Laboratory data

compound	zone-centre LO phonon (lab-measured) [cm⁻¹]
ZnO (P63mc, wurtzite, A1)	579
CdTe (film, 12 K)	170
CdTe (300 K)	168
CuCl (γ)	202
SrCl2 (Fm-3m, fluorite, F1u mode)	228
SrF2 (Fm-3m, fluorite, 80 K)	384
Ge (Fd-3m, TO and LO equal)	301
ZnTe (ZnS structure)	206